Values from experiment

[lab-measured] MoC (hexagonal, theoretical (fully dense), approximate): density = 8.8 g/cm³
[lab-measured] Cd0.9Zn0.1Te (F-43m, zincblende): density = 5.78 g/cm³
[lab-measured] Hg3S2Cl2 (γ (kenhsuite), orthorhombic, metastable phase, directly measured): density = 6.83 g/cm³
[lab-measured] Nb (300 K): density = 8.578 g/cm³
[lab-measured] Na2CaFe2As2Mo6O28(H2O)15 (sodium betpakdalite): density = 2.92 g/cm³
[lab-measured] BaCe(CO3)2F (huanghoite, natural mineral, mixed rare earths): density = 4.67 g/cm³
[lab-measured] Ti0.615V0.385 (β (bcc)): density = 5.044 g/cm³
[lab-measured] BaSn2S3 (powder, α, orthorhombic, calculated from X-ray cell): density = 5.055 g/cm³
[lab-measured] Pu (δ' (body-centred tetragonal), X-ray density, 750 K): density = 16.01 g/cm³
[lab-measured] NaBePO4 (beryllonite, approximate, from specific gravity): density = 2.82 g/cm³
[lab-measured] NaAlSi3O8 (albite (low)): density = 2.605 g/cm³
[lab-measured] KMg3AlSi3O10(OH)2 (phlogopite, natural mineral, Slyudyanka): density = 2.85 g/cm³
[lab-measured] Ge (293 K): density = 5.322 g/cm³
[lab-measured] SiO2 (trigonal, point group 32): density = 2.65 g/cm³
[lab-measured] Pb(Fe0.5Nb0.5)O3 (perovskite-type): density = 8.44 g/cm³
[lab-measured] Ag3PO4 (cubic, 298 K): density = 6.37 g/cm³
[lab-measured] Ti1.87B50 (tetragonal, theoretical density): density = 2.65 g/cm³
[lab-measured] CaMgSi2O6 (C2/c, diopside, calculated from X-ray cell): density = 3.278 g/cm³
[lab-measured] SiO2 (amorphous, Infrasil silica glass, 1273 K): density = 2.201 g/cm³
[lab-measured] GeSe: density = 5.6 g/cm³
[lab-measured] CaSiO3 (pseudowollastonite (triclinic), 298 K): density = 2.899 g/cm³
[lab-measured] KCl (cubic, given as specific gravity): density = 1.984 g/cm³
[lab-measured] Co (average of listed range, 298 K): density = 8.71 g/cm³
[lab-measured] CaSnSiO5 (C2/c, malayaite, from X-ray cell): density = 4.546 g/cm³